| compound | unit cell, experimental |
|---|---|
| Li0.51CoO2 (R-3m) | a = 2.812 Å, c = 14.3 Å |
| Fe (Fm-3m, γ) | a = 3.645 Å |